composition, source, elastic constant C55 [GPa]
"FeSO4(H2O)7 (monoclinic, 298 K)", experimental, 5.6